Laboratory data

Pb (298 K) | lab-measured | transverse speed of sound 0.69 km/s
InSb (slow transverse T2 mode, low temperature, along [110]) | lab-measured | transverse speed of sound 1.67 km/s
Tl3VS4 (I-43m, cubic, polarised along a <110> direction, along [110]) | lab-measured | transverse speed of sound 1.6 km/s
Al2O3 (293 K) | lab-measured | transverse speed of sound 6.36 km/s
NaBr (Fm-3m, polycrystal, NaCl structure, derived from elastic constants and density, VRH average) | lab-measured | transverse speed of sound 1.912 km/s
Ta (cubic, 0 K) | lab-measured | transverse speed of sound 2.066 km/s
BaF2 (Fm-3m, polycrystal, fluorite) | lab-measured | transverse speed of sound 2.28 km/s
ZnSe (cubic, along [100], 300 K) | lab-measured | transverse speed of sound 2.75 km/s
Mg2SiO4 (forsterite, displacement along [010], along [100]) | lab-measured | transverse speed of sound 5.008 km/s
KH2PO4 (tetragonal, along [100], 293 K) | lab-measured | transverse speed of sound 2.4 km/s
Na2Al2Si3O10(H2O)2 (natrolite, quasi-shear, displacement in (100) plane, along [011]) | lab-measured | transverse speed of sound 3.49 km/s
Ta | lab-measured | transverse speed of sound 2.07 km/s